Reported measurements

Si (Fd-3m, diamond, 300 K) was studied experimentally, and its heat capacity equals 20 J/(mol K).

CdTiO3 (298 K) was studied experimentally, and its heat capacity equals 98 J/(mol K).

MoCl3 (α, 298.15 K) was studied experimentally, and its heat capacity equals 95 J/(mol K).

As measured, NaClO3 (cubic, 293 K) is found to have a heat capacity of 100 J/(mol K).

Al2SiO5 (andalusite, 298 K) was studied experimentally, and its heat capacity equals 123 J/(mol K).

Re (P63/mmc, hcp, 298.15 K) was studied experimentally, and its heat capacity equals 25 J/(mol K).

As measured, NiO is found to have a heat capacity of 44 J/(mol K).

Be (alpha, 298.15 K) was studied experimentally, and its heat capacity equals 16 J/(mol K).